{"formula": "Te", "source": "experimental", "melting point [°C]": 452}
{"formula": "Rb2ZnCl4", "source": "experimental", "melting point [°C]": 528}
{"formula": "UO2(NO3)2(H2O)2", "source": "experimental", "melting point [°C]": 179}
{"formula": "ScI3 (BiI3 type)", "source": "experimental", "melting point [°C]": 953}
{"formula": "Na", "source": "experimental", "melting point [°C]": 98}
{"formula": "BBr3 (P63)", "source": "experimental", "melting point [°C]": -46}
{"formula": "Pb3(PO4)2", "source": "experimental", "melting point [°C]": 1020}
{"formula": "TmI3", "source": "experimental", "melting point [°C]": 1020}
{"formula": "IBr (orthorhombic)", "source": "experimental", "melting point [°C]": 40}
{"formula": "Ni2B", "source": "experimental", "melting point [°C]": 1120}
{"formula": "Al2S3 (hexagonal)", "source": "experimental", "melting point [°C]": 1120}
{"formula": "CoGa2O4 (spinel)", "source": "experimental", "melting point [°C]": 1810}